| compound | unit cell, measured |
|---|---|
| NbB (CrB type) | c = 3.165 Å |
| Ba2YCu3O6.7 (292 K) | a = 3.834 Å, b = 3.883 Å, c = 11.75 Å |
| Li5GeN3 (cubic) | a = 9.629 Å |
| Mo2Zr (Fd-3m, MgCu2 type) | a = 7.53 Å |
| Li2S (Fm-3m, cubic) | a = 5.721 Å |
| (NH4)5Ga4SbS10 (cubic) | a = 12.9 Å |
| Ca4Mn3(BO3)3(CO3)O3 (P63, gaudefroyite) | a = 10.61 Å, c = 5.879 Å |
| AsS (realgar) | a = 9.27 Å, b = 13.5 Å, c = 6.56 Å |